{"formula": "MgSiO3 (powder, tetragonal garnet, isothermal, pressure derivative assumed 4)", "source": "experimental", "bulk modulus [GPa]": 161}
{"formula": "YCrO3", "source": "experimental", "bulk modulus [GPa]": 208.4}
{"formula": "Ge (isothermal)", "source": "experimental", "bulk modulus [GPa]": 80}
{"formula": "CuAlS2 (I-42d, chalcopyrite)", "source": "experimental", "bulk modulus [GPa]": 94}
{"formula": "H2O (ice VII, extrapolated to zero pressure, 300 K)", "source": "experimental", "bulk modulus [GPa]": 20.4}
{"formula": "Li (measurement temperature between 1 and 300 K)", "source": "experimental", "bulk modulus [GPa]": 11.6}
{"formula": "CaF2 (Fm-3m, fluorite, from stiffness constants)", "source": "experimental", "bulk modulus [GPa]": 83.13}
{"formula": "ThO2", "source": "experimental", "bulk modulus [GPa]": 195.3}
{"formula": "ZrO2 (ceramic)", "source": "experimental", "bulk modulus [GPa]": 140}
{"formula": "Cu0.909Zn0.091 (from single-crystal elastic constants, 300 K)", "source": "experimental", "bulk modulus [GPa]": 128.2}
{"formula": "PuO2 (Fm-3m, ceramic, fluorite, corrected to full density, 300 K)", "source": "experimental", "bulk modulus [GPa]": 231}
{"formula": "NaF (villiaumite, isothermal)", "source": "experimental", "bulk modulus [GPa]": 45.9}